In the laboratory, CaAl2Si2O8 (P-1, anorthite, mean of T2ooo site, for Al-O) shows a bond length of 1.746 Å. In the laboratory, HSO3F (P212121, for S-F, 123 K) shows a bond length of 1.54 Å. In the laboratory, Dy14(C2)2O2I24 (P-1, shortest Dy-I distance, for Dy-I, 293 K) shows a bond length of 2.9544 Å. In the laboratory, Tl2Ba2CuO6.080 (Tl-2201, tetragonal, sample with Tc 48 K, for Tl-O) shows a bond length of 1.985 Å.